Laboratory data

Al (Fm-3m, fcc, self-interstitial, stage I after low-temperature irradiation, for Al) | measured | interstitial migration energy 0.115 eV
Cu (approximate, Stage I annealing near 20 K after irradiation, for Cu) | measured | interstitial migration energy 0.1 eV
Si (interstitial 3d impurity, migration enthalpy from diffusion, for Cr) | measured | interstitial migration energy 0.81 eV
Ge (interstitial Cu impurity, from out-annealing of level H3, for Cu) | measured | interstitial migration energy 0.35 eV
AgCl (for Ag, 433 to 653 K) | measured | interstitial migration energy 0.055 eV
AgCl (non-collinear interstitialcy jump, for Ag) | measured | interstitial migration energy 0.14 eV
Ge (neutral self-interstitial, for Ge, 420 to 620 K) | measured | interstitial migration energy 0.16 eV
Cu (fcc, self-interstitial, for Cu) | measured | interstitial migration energy 0.12 eV
Cu (for Cu) | measured | interstitial migration energy 0.117 eV
Fe (for Fe) | measured | interstitial migration energy 0.26 eV
In2O3 (film, oxide film grown on InSb, some dissolved Sb, for In) | measured | interstitial migration energy 1.353 eV
CaF2 (Fm-3m, fluorite, for F) | measured | interstitial migration energy 0.8 eV
Al (for Al) | measured | interstitial migration energy 0.12 eV
Si (interstitial 3d impurity, migration enthalpy from diffusion, for Fe) | measured | interstitial migration energy 0.68 eV
W (Im-3m, bcc, for W) | measured | interstitial migration energy 0.09 eV
Pt (Fm-3m, fcc, self-interstitial, stage I after low-temperature irradiation, for Pt) | measured | interstitial migration energy 0.063 eV